Measured properties

- ZnO (acceptor, Cu on Zn site, ground state, approximate, for Cu): defect level below the conduction band (measured) 0.2 eV
- Si (acceptor level, H at bond-centre (0) to tetrahedral interstitial (-), proton-implanted, for H): defect level below the conduction band (measured) 0.65 eV
- Si (Fd-3m, diamond, donor, for P): defect level below the conduction band (measured) 0.045 eV
- C (Fd-3m, film, diamond, donor, for P): defect level below the conduction band (measured) 0.54 eV
- Si (neutron-irradiated n-type, electron trap, tentative assignment, for vacancy-phosphorus pair (E-center)): defect level below the conduction band (measured) 0.42 eV
- SiC (P63mc, 6H, donor, for N): defect level below the conduction band (measured) 0.1 eV
- Si (double donor, D+ to D2+, for S): defect level below the conduction band (measured) 0.59 eV
- Si (interstitial Cr, donor, for Cr): defect level below the conduction band (measured) 0.22 eV
- Si (phosphorus-doped, for phosphorus-vacancy pair (E-center)): defect level below the conduction band (measured) 0.44 eV
- GaN (for Fe): defect level below the conduction band (measured) 0.5 eV
- Si (acceptor -/0, substitutional, for Pt): defect level below the conduction band (measured) 0.23 eV
- GaN (deep level in Si-doped GaN, for Si): defect level below the conduction band (measured) 0.37 eV